Experimental results

According to lab measurements, PbTe (at 193 nm, 298 K) has a refractive index of 0.9.

According to lab measurements, SrAl4O7 (at 589 nm, greatest principal value) has a refractive index of 1.6.

In the laboratory, FeCO3 (R-3c, at 589 nm, siderite, along c, 298 K) shows a refractive index of 1.6.

In the laboratory, Ca6Si10O26(H2O)3 (at 589 nm, truscottite, mean index) shows a refractive index of 1.6.

In the laboratory, RbClO4 (rhombic, single value listed) shows a refractive index of 1.5.

According to lab measurements, UO2(NO3)2(H2O)6 (at 589 nm, rhombic) has a refractive index of 1.5.

In the laboratory, KCl (at 10600 nm) shows a refractive index of 1.5.

According to lab measurements, Pb (at 589 nm, bulk metal) has a refractive index of 2.

In the laboratory, Ca3Ge(OH)6(SO4)2(H2O)3 (at 589 nm, schaurteite, along c) shows a refractive index of 1.6.

In the laboratory, NH4H2PO4 (at 600 nm, relative to vacuum, along c, 298 K) shows a refractive index of 1.5.

In the laboratory, Fe3Al2(SiO4)3 (Ia-3d, at 589 nm, almandine) shows a refractive index of 1.8.

In the laboratory, MnS2 (at 589 nm, hauerite) shows a refractive index of 2.7.

In the laboratory, Zn5AgInS7 (at 639 nm, along c, 298 K) shows a refractive index of 2.4.

In the laboratory, Mg3(AsO4)2(H2O)8 (at 589 nm, least principal value) shows a refractive index of 1.6.

According to lab measurements, Mg6(OH)8Si4O10 (at 589 nm, antigorite, least principal value) has a refractive index of 1.6.

In the laboratory, KH2PO4 (at 577 nm, tetragonal, in the basal plane, 223 K) shows a refractive index of 1.5.

In the laboratory, W (film, at 550 nm, indicative, varies with preparation) shows a refractive index of 3.2.

In the laboratory, Ta2O5 (amorphous, film, at 630 nm, annealed at 500 C) shows a refractive index of 2.

In the laboratory, SnO2 (at 589 nm, cassiterite, anisotropic crystal) shows a refractive index of 2.

In the laboratory, K2PtCl6 (at 589 nm, approximate) shows a refractive index of 1.8.

In the laboratory, Li2O (Fm-3m, at 589 nm, antifluorite (C1)) shows a refractive index of 1.6.

According to lab measurements, Na2CO3(H2O)7 (at 589 nm, orthorhombic, least principal value) has a refractive index of 1.4.

According to lab measurements, Mg2SiO4 (Imma, at 589 nm, beta (modified spinel), least principal value) has a refractive index of 1.7.

In the laboratory, Ca4B10O19(H2O)7 (at 589 nm, priceite) shows a refractive index of 1.6.

In the laboratory, KCr(SO4)2(H2O)12 (at 589 nm, alum, 298 K) shows a refractive index of 1.5.

In the laboratory, Na0.8Ca0.2Al1.2Si2.8O8 (at 589 nm, plagioclase (oligoclase), natural, An20, middle principal value) shows a refractive index of 1.5.

In the laboratory, ZnO (pigment) shows a refractive index of 2.

According to lab measurements, Pb5(VO4)3Cl (P63/m, at 589 nm, vanadinite, in the basal plane) has a refractive index of 2.4.

In the laboratory, CaAl4Si2O10(OH)2 (at 589 nm, margarite, middle principal value) shows a refractive index of 1.6.

In the laboratory, K2OsO2Cl4 (I4/mmm, at 589.3 nm, tetragonal, along c) shows a refractive index of 1.7.

In the laboratory, SrCO3 (Pnma, at 589 nm, strontianite, least principal value) shows a refractive index of 1.5.

According to lab measurements, GeO2 (P42/mnm, at 589 nm, rutile, middle principal value) has a refractive index of 2.